Experimental results

Researchers measured VN (film, cubic, epitaxial (001) film on MgO, derived from measured stiffnesses, along [100]) and found that its Young's modulus is 478 GPa.
Researchers measured Si3N4 (ceramic, gas pressure sintered with alumina and yttria additives, virtually pore-free, 298 K) and found that its Young's modulus is 320 GPa.
Researchers measured B (fiber) and found that its Young's modulus is 379 GPa.
When TiO2 (film, PECVD coating, typical value) is measured, the Young's modulus is 100 GPa.